Measured properties

composition	Poisson's ratio (experimental)
FeS2 (pyrite, isotropic polycrystalline average)	0.15